Experimental results

compound, source, thermal conductivity [W/(cm K)]
Sn (273 K), experimental, 0.68
SiC, experimental, 3.5
Zr (1000 K), experimental, 0.237
"Al (at least 99.9% pure, 10 K)", experimental, 66.1
"Si (diamond, 300 K)", experimental, 1.4
"W (residual resistivity ratio 300, 300 K)", experimental, 1.76
"TiO2 (P42/mnm, rutile, recommended value, 99.997% pure, in the basal plane, 300 K)", experimental, 0.074
Au (1100 K), experimental, 2.71
"AlN (grown by sublimation, 300 K)", experimental, 2.85
"Zr (purity at least 99.9%, 1 K)", experimental, 0.111
"SiC (hexagonal (α), 1273 K)", experimental, 0.213
"SiO2 (α-quartz, in the basal plane, 400 K)", experimental, 0.047
"SiO2 (amorphous, film, thermally grown)", experimental, 0.0138
"W (residual resistivity ratio 100, 100 K)", experimental, 2.17
"Mg (purity at least 99.9%, 1 K)", experimental, 1.3
"Au (Fm-3m, fcc, 298 K)", experimental, 3.19
"ThC (Fm-3m, rock-salt, up to 1270 K)", experimental, 0.28
W (2500 K), experimental, 1.07
Cu (76 K), experimental, 6.3
"Zn (distorted hcp, 298 K)", experimental, 1.13
"Ag (99.999+% pure, 900 K)", experimental, 3.82
"CdS (P63mc, wurtzite, along c)", experimental, 0.2
"Cu (high-purity, 100 K)", experimental, 4.82
BeO (76 K), experimental, 2.8